{"formula": "Cu (electrical conductivity, rounded, 300 K)", "source": "experimental", "resistivity [μΩ cm]": 1.7}
{"formula": "V (293 K)", "source": "experimental", "resistivity [μΩ cm]": 19.9}
{"formula": "Cr (polycrystal, 500 K)", "source": "experimental", "resistivity [μΩ cm]": 20.1}
{"formula": "Sn (printed as conductivity)", "source": "experimental", "resistivity [μΩ cm]": 11.4}
{"formula": "Au (conductivity, low frequency, 298 K)", "source": "experimental", "resistivity [μΩ cm]": 2.44}
{"formula": "Pu (Fddd, γ, 503 K)", "source": "experimental", "resistivity [μΩ cm]": 110}
{"formula": "Ni (polycrystal, fcc, 99.97% min purity commercial nickel, 589 K)", "source": "experimental", "resistivity [μΩ cm]": 25.43}
{"formula": "Zn (polycrystal, 273 K)", "source": "experimental", "resistivity [μΩ cm]": 5.4}
{"formula": "Ta2C (293 K)", "source": "experimental", "resistivity [μΩ cm]": 49}
{"formula": "VTa3S6 (layered crystal, 298 K)", "source": "experimental", "resistivity [μΩ cm]": 280}
{"formula": "Pt (electrical conductivity, 300 K)", "source": "experimental", "resistivity [μΩ cm]": 9.8107}
{"formula": "Pd (conductivity, very pure, 467.4 K)", "source": "experimental", "resistivity [μΩ cm]": 17}
{"formula": "Na0.283Pb0.717 (β, 473 K)", "source": "experimental", "resistivity [μΩ cm]": 93.5}
{"formula": "Pt0.958W0.042 (4% W taken as weight percent, 293 K)", "source": "experimental", "resistivity [μΩ cm]": 36.9}
{"formula": "Pb (electrical conductivity, 293 K)", "source": "experimental", "resistivity [μΩ cm]": 20.8}
{"formula": "Ni0.889Cr0.111 (nominal 10 wt% Cr alloy)", "source": "experimental", "resistivity [μΩ cm]": 69}
{"formula": "Au0.005Pd0.995 (1 wt% Au, 400 K)", "source": "experimental", "resistivity [μΩ cm]": 14.8}
{"formula": "W (film, β, nanometre-thick film, 298 K)", "source": "experimental", "resistivity [μΩ cm]": 170}
{"formula": "Fe (pure, 293 K)", "source": "experimental", "resistivity [μΩ cm]": 9.7}
{"formula": "W (ideal, residual resistivity subtracted, 295 K)", "source": "experimental", "resistivity [μΩ cm]": 5.33}
{"formula": "As (α (metallic, rhombohedral), along c, 293 K)", "source": "experimental", "resistivity [μΩ cm]": 35.6}
{"formula": "Pt (fcc, 273 K)", "source": "experimental", "resistivity [μΩ cm]": 9.766}
{"formula": "As (α, 293 K)", "source": "experimental", "resistivity [μΩ cm]": 33.55}
{"formula": "Nb (298 K)", "source": "experimental", "resistivity [μΩ cm]": 15.7}